Laboratory data

KH2AsO4 (I-42d, tetragonal, 298 K) was studied experimentally, and its elastic constant C66 equals 7 GPa.

As measured, TeO2 is found to have an elastic constant C66 of 65.9 GPa.